Experimental results

## U (β, chemical diffusion, for Xe, 973 to 1023 K)
Measured results
activation energy of diffusion: 23 kcal/mol

## Nb0.1U0.9 (polycrystal, for U, 1223 to 1323 K)
Measured results
activation energy of diffusion: 35.2 kcal/mol